Values from experiment

Measurements on Pb2(SO4)O (lanarkite, specific gravity of mineral, 298 K) yield a density of 6.9 g/cm³.